{"formula": "NaAs (298.15 K)", "source": "lab-measured", "formation enthalpy [kJ/mol]": -96.2}
{"formula": "ZrN (cubic)", "source": "lab-measured", "formation enthalpy [kJ/mol]": -366}
{"formula": "Li2B4O7 (tetragonal, 298 K)", "source": "lab-measured", "formation enthalpy [kJ/mol]": -3374.4}
{"formula": "FeTe0.9 (298 K)", "source": "lab-measured", "formation enthalpy [kJ/mol]": -28.4}
{"formula": "CuO (tenorite, 298.15 K)", "source": "lab-measured", "formation enthalpy [kJ/mol]": -156.1}
{"formula": "MnS2 (hauerite, 298 K)", "source": "lab-measured", "formation enthalpy [kJ/mol]": -223.8}
{"formula": "SiO2 (P42/mnm, stishovite, 298 K)", "source": "lab-measured", "formation enthalpy [kJ/mol]": -861.32}
{"formula": "Cu2GeS3 (298 K)", "source": "lab-measured", "formation enthalpy [kJ/mol]": -213.7}
{"formula": "CrCl3 (hexagonal)", "source": "lab-measured", "formation enthalpy [kJ/mol]": -554.8}
{"formula": "NiCO3 (298 K)", "source": "lab-measured", "formation enthalpy [kJ/mol]": -689.1}
{"formula": "AsI3 (298 K)", "source": "lab-measured", "formation enthalpy [kJ/mol]": -58.2}
{"formula": "EuO (298 K)", "source": "lab-measured", "formation enthalpy [kJ/mol]": -592}
{"formula": "InI (298 K)", "source": "lab-measured", "formation enthalpy [kJ/mol]": -116.3}
{"formula": "K4Fe(CN)6 (298 K)", "source": "lab-measured", "formation enthalpy [kJ/mol]": -594}
{"formula": "KCl (standard enthalpy)", "source": "lab-measured", "formation enthalpy [kJ/mol]": -436}
{"formula": "ZnSe (298 K)", "source": "lab-measured", "formation enthalpy [kJ/mol]": -159.1}
{"formula": "Cu3(PO4)2 (298 K)", "source": "lab-measured", "formation enthalpy [kJ/mol]": -2231.4}
{"formula": "CaSiO3 (P1, β, wollastonite-1A, 298.15 K)", "source": "lab-measured", "formation enthalpy [kJ/mol]": -1634.9}
{"formula": "Cu3(PO4)2(H2O)2 (298 K)", "source": "lab-measured", "formation enthalpy [kJ/mol]": -2842.2}
{"formula": "Fe3O4", "source": "lab-measured", "formation enthalpy [kJ/mol]": -1123}
{"formula": "Na2Al2Si3O10(H2O)2 (natrolite, 298.15 K)", "source": "lab-measured", "formation enthalpy [kJ/mol]": -5718.6}
{"formula": "YPt (298 K)", "source": "lab-measured", "formation enthalpy [kJ/mol]": -208}
{"formula": "Mn15C4 (298 K)", "source": "lab-measured", "formation enthalpy [kJ/mol]": -175.7}
{"formula": "Na4CaSi3O9 (298 K)", "source": "lab-measured", "formation enthalpy [kJ/mol]": -4763}